formula, source, core-level binding energy [eV]
"Na2HAsO4 (2p3/2, for As)", lab-measured, 1326.8
"Se (3d, for Se)", lab-measured, 55.5
"KNO3 (1s, C 1s = 285.0 eV reference, for O)", lab-measured, 533
"Sn (M4 (3d3/2), for Sn)", lab-measured, 494
"K (M2,3, for K)", lab-measured, 18
"InF3 (3d5/2, for In)", lab-measured, 446.2
"Cu3BiS3 (film, wittichenite, 4f7/2, sputter-cleaned surface, C 1s at 285.0 eV, for Bi)", lab-measured, 158.19
"MnFe2O4 (powder, O 1s, lattice oxygen, C 1s at 284.8 eV, co-precipitated catalyst, for O)", lab-measured, 529.9
"Cs2SnI6 (Fm-3m, film, 3d3/2, for I)", lab-measured, 631.2
"Na (2p3/2, for Na)", lab-measured, 30.5
"NaF (1s, C 1s = 285.0 eV reference, for F)", lab-measured, 684.6
"SrF2 (powder, 3d3/2, Ce,Eu-doped nanophosphor, for Sr)", lab-measured, 135.3
"Al (2p1/2, for Al)", lab-measured, 72.9
"SrMn0.98Ni0.02O3 (powder, hexagonal perovskite, O 1s, lattice oxygen component, for O)", lab-measured, 529.1
"Ba (4d5/2, for Ba)", lab-measured, 89.9
"TiO2 (film, Ti 2p3/2, surface oxide on TiAl particles, C 1s at 284.8 eV, for Ti)", lab-measured, 459.2
"CrF3 (β, Cr 2p3/2, C 1s reference at 284.8 eV, for Cr)", lab-measured, 579.8
Ti3SiC2 (for Si), lab-measured, 98.9
"Ag0.75Au0.25 (4d5/2, for Au)", lab-measured, 335.2
"S (2s, for S)", lab-measured, 228
"PbS (4f, for Pb)", lab-measured, 136.55
"BaTiO3 (film, 3d5/2, sol-gel film annealed at 80 C, hexagonal nanocrystals in amorphous phase, for Ba)", lab-measured, 778.99
"KCl (2p3/2, for Cl)", lab-measured, 198.6
"ZnO (film, 2p, surface oxide on zinc alloy coating, for Zn)", lab-measured, 1021.9
"ZnO (3p1/2, for Zn)", lab-measured, 91
"Zn (2p1/2, relative to vacuum level (work function added), for Zn)", lab-measured, 1049.4
"TiO2 (O 1s, referenced to adventitious C 1s at 284.6 eV, for O)", lab-measured, 529.7
"Au (4f, lower-energy line of doublet, approximate, for Au)", lab-measured, 84
"TiO2 (film, 2p1/2, component in anodic oxide coating on Ti-Ag, for Ti)", lab-measured, 464
"BN (P63/mmc, powder, hexagonal, B 1s, relative to Fermi level, for B)", lab-measured, 191
"Fe2O3 (powder, 2p3/2, for Fe)", lab-measured, 711.1
"CuInS2 (3d5/2, for In)", lab-measured, 444.7